composition, source, optical gap [eV]
"YH2.9 (film, hexagonal γ-phase, optical transmission and reflection)", experimental, 2.63
"ZnO (P63mc, film, wurtzite, doped with 1 wt.% Co, direct, absorbance Tauc plot)", experimental, 3.29